SmBa2Cu4O8 (Cmmm, 124, maximum Tc) | experimental | superconducting temperature 69 K
Sr2CuO4 (I4/mmm, maximum Tc, oxygen content 4-δ) | experimental | superconducting temperature 95 K
TmBa2Cu3O7 (orthorhombic YBa2Cu3O7 type, resistive midpoint, oxygen content 7-y) | experimental | superconducting temperature 92.5 K
La1.9Sr0.1CuO4 (ceramic, approximate value, sintered sample) | experimental | superconducting temperature 33 K